{"formula": "NaCl (cubic)", "source": "experimental", "unit cell": "a = 5.64 Å"}
{"formula": "Na1.16K0.90Ca4.08Na3.21Si16O38F2(H2O)4 (fedorite, triclinic, natural mineral)", "source": "experimental", "unit cell": "a = 9.656 Å, b = 9.663 Å, c = 12.644 Å"}
{"formula": "EuPdGe3 (I4mm, BaNiSi3 type)", "source": "experimental", "unit cell": "a = 4.446 Å, c = 10.153 Å"}
{"formula": "TiC0.5", "source": "experimental", "unit cell": "a = 4.299 Å"}
{"formula": "ZrAs (P63/mmc, hexagonal)", "source": "experimental", "unit cell": "a = 3.8 Å, c = 12.87 Å"}
{"formula": "LaSF (P4/nmm, powder, PbFCl type)", "source": "experimental", "unit cell": "a = 4.024 Å"}
{"formula": "AgI (Im-3m, powder, alpha, bcc, 723 K)", "source": "experimental", "unit cell": "a = 5.106 Å"}
{"formula": "CrAs (orthorhombic)", "source": "experimental", "unit cell": "a = 3.486 Å, b = 6.223 Å"}
{"formula": "Ca10(P0.999Mn0.001O4)6F2 (P63/m, apatite)", "source": "experimental", "unit cell": "a = 9.376 Å, c = 6.885 Å"}
{"formula": "FeAsSe (arsenopyrite type, 298 K)", "source": "experimental", "unit cell": "c = 5.974 Å"}
{"formula": "Er(OH)3 (P63/m, hexagonal)", "source": "experimental", "unit cell": "a = 6.232 Å, c = 3.518 Å"}
{"formula": "SmNi2B2C (I4/mmm, 298 K)", "source": "experimental", "unit cell": "a = 3.623 Å"}
{"formula": "Mg3Ce (Fm-3m, DO_3)", "source": "experimental", "unit cell": "a = 7.37 Å"}
{"formula": "FeSb2 (orthorhombic)", "source": "experimental", "unit cell": "a = 5.831 Å, b = 6.533 Å, c = 3.195 Å"}
{"formula": "EuC2", "source": "experimental", "unit cell": "a = 4.118 Å, c = 6.756 Å"}
{"formula": "TlFeF3 (cubic)", "source": "experimental", "unit cell": "a = 4.188 Å"}
{"formula": "MgLiSb (ordered antifluorite type)", "source": "experimental", "unit cell": "a = 6.61 Å"}
{"formula": "Rb2PdBr6 (Fm-3m, K2PtCl6 type)", "source": "experimental", "unit cell": "a = 10.25 Å"}
{"formula": "Pb28As12S46 (jordanite, natural, with up to 1.56% Tl)", "source": "experimental", "unit cell": "a = 8.92 Å, b = 31.9 Å, c = 8.46 Å"}
{"formula": "Sb (hexagonal axes)", "source": "experimental", "unit cell": "a = 4.296 Å, c = 11.24 Å"}
{"formula": "FeAsS (arsenopyrite)", "source": "experimental", "unit cell": "a = 9.53 Å, b = 5.66 Å, c = 6.43 Å"}
{"formula": "Fe (Fm-3m, γ (fcc), phase stable above 912 °C)", "source": "experimental", "unit cell": "a = 3.65 Å"}
{"formula": "GaAs (F-43m, zinc blende)", "source": "experimental", "unit cell": "a = 5.652 Å"}
{"formula": "NdNi3.2Ga1.8 (HoNi2.6Ga2.4 type)", "source": "experimental", "unit cell": "a = 8.83 Å, c = 4.15 Å"}